Laboratory data

compound	heat capacity (experimental) [J/(mol K)]
Ag (fcc, 298.15 K)	25
PbCO3 (cerussite, 298 K)	87
NiS (β (rhombohedral), 298.15 K)	47
CuS (covellite, natural mineral, 294.6 K)	47
Pb3(PO4)2 (298 K)	256
Ga (orthorhombic, 298 K)	26
Sn (I41/amd, white tin, 291 K)	27
Sn (white, 298 K)	27
NaAlSi2O6 (C2/c, jadeite, 298 K)	160
AgBr (273 K)	55
Bi (rhombohedral, 293 K)	26
BN (ceramic, hexagonal, commercial hot-pressed grade, >99% BN, 19% porosity, 298 K)	20